Laboratory data

Cr0.65Ir0.35 (hexagonal, c.p.) | experimental | superconducting temperature 0.59 K
Na0.65Fe1.93Se2 | experimental | superconducting temperature 37 K
Tl2Ba2Ca2Cu3O10 (Tl-2223, nominal formula, oxygen content slightly off-stoichiometric (y unspecified)) | experimental | superconducting temperature 125 K
Sr0.5Sm0.5FFeAs (nominal composition) | experimental | superconducting temperature 56 K
Cu25Sn75 (amorphous, metallic glass) | experimental | superconducting temperature 5.8 K
Ti0.95Mo0.05 (polycrystal, α'' martensite, quenched then compressively deformed) | experimental | superconducting temperature 3.2 K
NbC0.97 (Fm-3m, B1, disordered) | experimental | superconducting temperature 8.9 K
La (α, hexagonal) | experimental | superconducting temperature 4.8 K
LaMo6S8 (Chevrel) | experimental | superconducting temperature 7.1 K
Nb3Ge (amorphous, approximate value) | experimental | superconducting temperature 3.9 K
Ru (zero field) | experimental | superconducting temperature 0.49 K
ErBaSrCu3O7 (approximate maximum value, multiphase sample) | experimental | superconducting temperature 82 K
YBa2Cu3O7 (oxygen-deficient, O7-x) | experimental | superconducting temperature 93 K
Tl2Ba2Ca2Cu3O10 (Tl2223) | experimental | superconducting temperature 125 K
IrTi | experimental | superconducting temperature 1 K
Sr4C60 (body-centered orthorhombic) | experimental | superconducting temperature 4 K
Bi2Sr2Ca2Cu3O10 (Bi2223, approximate, typical of the phase) | experimental | superconducting temperature 110 K
Y0.65Th0.35C1.35 (I-43d, bcc Pu2C3 type, high-pressure high-temperature synthesis, measured at ambient pressure) | experimental | superconducting temperature 16.67 K
Mo6PrSe8 (hR15) | experimental | superconducting temperature 9.2 K
ThC0.78N0.22 | experimental | superconducting temperature 5.8 K
TiN1.00 (Fm-3m, B1 (NaCl)) | experimental | superconducting temperature 5.8 K
YBa2Cu3O7 (ceramic, orthorhombic distorted perovskite, onset; oxygen content 7-y, y not determined; sintered in O2) | experimental | superconducting temperature 92 K
HgBa2Ca2Cu3O8.5 (nominal oxygen content) | experimental | superconducting temperature 134 K
Ba2YbCu3O7 (orthorhombic 1-2-3 perovskite, transition midpoint; oxygen content printed as 6+x, O7 nominal) | experimental | superconducting temperature 90 K